compound, source, density [g/cm³]
"(ZrO2)0.97(Y2O3)0.03 (ceramic, tetragonal)", lab-measured, 6.1
"KGaF0.7(OH)0.3PO4 (orthorhombic, calculated from cell, OH content approximate)", lab-measured, 3.5
CaMg(CO3)2 (dolomite), lab-measured, 2.8
"Be3Al2Si6O18 (beryl, emerald variety (Cr-bearing), average, from specific gravity)", lab-measured, 2.7
"OsB2 (orthorhombic, theoretical density from lattice)", lab-measured, 13
(ZrO2)0.838(Yb2O3)0.162, lab-measured, 7
"ZrSiO4 (I41/amd, zircon, natural crystal, minor impurities)", lab-measured, 4.7
"Cu20Sn6 (P63, ζ-bronze, directly measured density)", lab-measured, 8.9
Na2HAsO4(H2O)12, lab-measured, 1.7
"ZnTe (cubic, 298 K)", lab-measured, 5.6
"Cu3(CO3)2(OH)2 (azurite, printed as specific gravity)", lab-measured, 3.8
"CaAl2SiO6 (Ca-Al-pyroxene, 298 K)", lab-measured, 3.4